Experimental results

Q: What unit cell has been measured for Cd2Zn2F6S (Fd-3m, pyrochlore)?
A: a = 10.67 Å.

Task: give the experimental result for Al2O3 (corundum).
Answer: unit cell a = 4.754 Å, c = 12.982 Å

Task: give the experimental result for InSe (rhombohedral).
Answer: unit cell a = 4 Å

Task: give the experimental result for Rb2O3 (I-43d, D7_3).
Answer: unit cell a = 9.3 Å

Q: What unit cell has been measured for BaZrO3 (E2_1 (perovskite type), listed as cubic)?
A: a = 4.19 Å.

Task: give the experimental result for Zn3P2 (tetragonal).
Answer: unit cell a = 8.097 Å, c = 11.45 Å

Q: What unit cell has been measured for Mg12Ce (I4/mmm, Mg12Ce(I), Mn12Th type)?
A: a = 10.33 Å, c = 5.964 Å.

Task: give the experimental result for MnAs (hexagonal).
Answer: unit cell a = 3.74 Å, c = 5.75 Å